BAs (F-43m, zincblende) by measurement -> Young's modulus 326 GPa
Ta (wire) by measurement -> Young's modulus 186 GPa
Al (polycrystal, hard drawn, electrical conductor grade) by measurement -> Young's modulus 70 GPa
Au (cubic, 298 K) by measurement -> Young's modulus 76.12 GPa
Li (Im-3m, bcc) by measurement -> Young's modulus 11.7 GPa
Yb2O3 (polycrystal, zero porosity, 293 K) by measurement -> Young's modulus 188 GPa
CaF2 (polycrystal, hot-pressed Irtran, 298 K) by measurement -> Young's modulus 98.6 GPa
Cu3Sn (ε, orthorhombic) by measurement -> Young's modulus 133.49 GPa
Ag (along [111]) by measurement -> Young's modulus 115 GPa
HgSe (film, on GaSb (211)B substrate) by measurement -> Young's modulus 57 GPa
CuFe2O4 (approximate, 298 K) by measurement -> Young's modulus 150 GPa
PbTe (Fm-3m, NaCl type, along [100], 298 K) by measurement -> Young's modulus 107 GPa
Y3Al5O12 (Ia-3d, ceramic, garnet) by measurement -> Young's modulus 290 GPa
Rh (Fm-3m, fcc) by measurement -> Young's modulus 379.06 GPa
Ta (Hill average of single-crystal elastic constants, 300 K) by measurement -> Young's modulus 186.1 GPa
H2O (P63/mmc, ice, isotropic aggregate average from single-crystal elastic constants, 270 K) by measurement -> Young's modulus 9.03 GPa